InMo3Se3 has an energy gap of 0 eV. It is a metal.

It takes 0.65 eV to lift an electron across the energy gap of PdSSe.